{"formula": "NaMnAs (P4/nmm, Cu2Sb type, for Mn-As)", "source": "measured", "bond length [Å]": 2.6}
{"formula": "PbClI (for Pb-Cl)", "source": "measured", "bond length [Å]": 3}
{"formula": "V2O5 (mean metal-ligand distance, 5-coordinate, for V-O)", "source": "measured", "bond length [Å]": 1.8}
{"formula": "NiSb2 (Pnnm, marcasite/loellingite type, four of the six cation-anion bonds, for Ni-Sb, 298 K)", "source": "measured", "bond length [Å]": 2.5}
{"formula": "Ba2YCu3O6.8 (Cu(2)-O(2), plane copper site, for Cu-O, 298 K)", "source": "measured", "bond length [Å]": 1.9}
{"formula": "K (for K-K)", "source": "measured", "bond length [Å]": 4.5}
{"formula": "CaO (Fm-3m, rock-salt, for Ca-O)", "source": "measured", "bond length [Å]": 2.4}
{"formula": "Dy2(SO4)3(H2O)8 (to O(7), one of eight Dy-O, for Dy-O)", "source": "measured", "bond length [Å]": 2.4}
{"formula": "AlF3 (R-3c, α, VF3 type, for Al-F)", "source": "measured", "bond length [Å]": 1.8}
{"formula": "InP (F-43m, zinc blende, for In-P)", "source": "measured", "bond length [Å]": 2.5}
{"formula": "Be (Im-3m, β, A2 (bcc), for Be-Be, 1528 K)", "source": "measured", "bond length [Å]": 2.2}
{"formula": "Cs2CuCl4 (powder, one of several inequivalent bonds, on Cu-X-X-Cu path along b, for Cu-Cl, 280 K)", "source": "measured", "bond length [Å]": 2.2}
{"formula": "CsNb6Cl12O2 (mean within Nb6 cluster, for Nb-Nb)", "source": "measured", "bond length [Å]": 2.9}
{"formula": "BaAl2Ge2O8 (C2/c, celsian type, mean over coordination polyhedron, for Ge-O)", "source": "measured", "bond length [Å]": 1.7}
{"formula": "LaRu3Si2 (powder, hexagonal LaRu3Si2 type, within the small Ru triangles, for Ru-Ru)", "source": "measured", "bond length [Å]": 2.8}
{"formula": "CaCoSi2O6 (clinopyroxene, mean of six, M1 site, for Co-O)", "source": "measured", "bond length [Å]": 2.1}